Values from experiment

ScRh1.1Sn3.6 (tetragonal, approximate composition) by measurement -> unit cell a = 13.565 Å, c = 9.498 Å